compound, source, heat capacity [J/(mol K)]
YF3 (298 K), measured, 86.9
"Zr (mean over 273-373 K, 273 to 373 K)", measured, 26.34
Nb (bcc), measured, 24.6
"Si (Fd-3m, diamond, high purity, 300 K)", measured, 20.1